- V (polycrystal, for V, 1578 to 1888 K): diffusion prefactor D0 (measured) 118 cm²/s
- Fe (Fm-3m, polycrystal, γ, for Cr, 1223 to 1673 K): diffusion prefactor D0 (measured) 11 cm²/s
- Fe (α, for Fe, 973 to 1063 K): diffusion prefactor D0 (measured) 2 cm²/s
- Fe (γ, chemical diffusion, 0-0.59 at.% Mo, for Mo, 1423 to 1533 K): diffusion prefactor D0 (measured) 0.068 cm²/s
- InSb (with activation energy 1.35 eV, for Zn): diffusion prefactor D0 (measured) 0.5 cm²/s
- Si (fast component, for Pm, 1003 to 1543 K): diffusion prefactor D0 (measured) 4.2e-12 cm²/s
- Al0.507Co0.493 (polycrystal, for Co, 1273 to 1473 K): diffusion prefactor D0 (measured) 1.3 cm²/s
- Fe (γ, for Fe, 1183 to 1663 K): diffusion prefactor D0 (measured) 0.62 cm²/s
- CsI (up to melting point, for Xe): diffusion prefactor D0 (measured) 0.3 cm²/s
- Fe10.4Co89.6 (polycrystal, fcc, ferromagnetic, for Co, 1073 to 1283 K): diffusion prefactor D0 (measured) 0.064 cm²/s
- Au0.51Cd0.49 (Pm-3m, B2, for Cd, 623 to 873 K): diffusion prefactor D0 (measured) 1.5 cm²/s
- Co2SiO4 (Pnma, olivine, at unit SiO2 activity, for Si): diffusion prefactor D0 (measured) 0.06 cm²/s
- Al3Zr4 (interdiffusion, for Al, 1273 to 1573 K): diffusion prefactor D0 (measured) 160000 cm²/s
- Si (for Ni, 1073 to 1573 K): diffusion prefactor D0 (measured) 0.002 cm²/s
- Ge (for Pb, 1073 K): diffusion prefactor D0 (measured) 1600 cm²/s
- Fe (α (bcc), for Fe): diffusion prefactor D0 (measured) 2 cm²/s